Values from experiment

Measurements on AgCl (for Ag) yield an interstitial migration energy of 3 kcal/mol.